Measurements on ZnS (at 6000 nm) yield a refractive index of 2.2403.
Measurements on (NH4)4Ce(SO4)4 (at 589 nm, middle principal value) yield a refractive index of 1.581.
By experiment, one obtains for HIO3 (at 350 nm, α, greatest principal value, 293 K) a refractive index of 2.1485.
By experiment, one obtains for MgF2 (at 750 nm, along c) a refractive index of 1.387.
Measurements on Mg2GeO4 (Pnma, at 589 nm, orthorhombic, middle principal value) yield a refractive index of 1.717.
By experiment, one obtains for PbSe (at 3000 nm) a refractive index of 4.6.
By experiment, one obtains for HgS (at 750 nm, rhombohedral, along c) a refractive index of 3.0896.
By experiment, one obtains for Na2B4O5(OH)4(H2O)8 (at 589 nm, borax, single listed index) a refractive index of 1.47.
By experiment, one obtains for Sr(OH)2(H2O)8 (at 589 nm, tetragonal, in the basal plane) a refractive index of 1.499.
By experiment, one obtains for CaMg4(AsO3)2F4 (at 589 nm, nanlingite) a refractive index of 1.82.
Measurements on Ca2B4O4(OH)7Cl(H2O)7 (C2/c, at 589 nm, hydrochlorborite, middle principal value) yield a refractive index of 1.502.
By experiment, one obtains for (Ca1.88Na0.79K0.35)(Mg1.84Mn0.05Fe2.47Al0.18Ti0.45)Al2Si6O23 (at 589 nm, kaersutite, greatest principal value) a refractive index of 1.725.